Values from experiment

- Na3Li3Al2F12 (cryolithionite): density (experimental) 2.772 g/cm³
- K2Zn(NH2)4 (P-1): density (experimental) 1.98 g/cm³
- Nd2(SO4)3(H2O)8 (monoclinic): density (experimental) 2.856 g/cm³
- CaMgSi2O6 (C2/c, diopside, C-centered clinopyroxene, from unit cell): density (experimental) 3.279 g/cm³